For Tl4CdI6, E_g = 2.8 eV. The valence and conduction bands of CdS (wurtzite) are separated by approximately 2.42 eV.